[measured] KIO3 (P21/m, monoclinic, 298 K): heat capacity = 106 J/(mol K)
[measured] AlCl3 (298 K): heat capacity = 89 J/(mol K)
[measured] SiO2 (cristobalite, 273 K): heat capacity = 41 J/(mol K)
[measured] GaSb (F-43m, zincblende, 298 K): heat capacity = 49 J/(mol K)
[measured] NaBH4 (298 K): heat capacity = 87 J/(mol K)
[measured] Na (293 K): heat capacity = 29 J/(mol K)
[measured] SiC (α, 298.15 K): heat capacity = 27 J/(mol K)
[measured] Bi (290 to 373 K): heat capacity = 26 J/(mol K)